compound, source, piezoelectric coefficient e13 [C/m²]
"BaMgF4 (isothermal, 293 K)", lab-measured, 0.063